Cu (at 589.3 nm, bulk metal) | measured | extinction coefficient 2.6
Cu (at 600 nm) | measured | extinction coefficient 3.3
Rh (at 633 nm) | measured | extinction coefficient 5.6
GaSb (at 10600 nm, 298 K) | measured | extinction coefficient 0.01
Au (yellow light) | measured | extinction coefficient 2.8
Rh (at 8266 nm) | measured | extinction coefficient 49
Ag (film, at 633 nm) | measured | extinction coefficient 4.3
MgF2 (ceramic, at 1.2e+06 nm) | measured | extinction coefficient 0.0006
Ag (film, at 492 nm, evaporated) | measured | extinction coefficient 2.7
Al (at 1550 nm) | measured | extinction coefficient 16
Ag (at 690 nm, 298 K) | measured | extinction coefficient 4.4
WS2 (monolayer, at 633 nm) | measured | extinction coefficient 0.31
Pt (at 459.2 nm) | measured | extinction coefficient 3.2
Pb (at 4000 nm) | measured | extinction coefficient 21
Au (at 508 nm) | measured | extinction coefficient 2.1
Hf (at 488 nm, in the basal plane) | measured | extinction coefficient 3.2
Ni (at 254 nm) | measured | extinction coefficient 1.9
Ni (at 563.18 nm) | measured | extinction coefficient 3.3
Au (at 560 nm, 298 K) | measured | extinction coefficient 2.9
Ag (film, at 4370 nm, chemically deposited, 298 K) | measured | extinction coefficient 33
Au (at 589.3 nm, 298 K) | measured | extinction coefficient 2.8
Bi (at 20.66 nm, 298 K) | measured | extinction coefficient 0.15
Ta (at 488 nm) | measured | extinction coefficient 2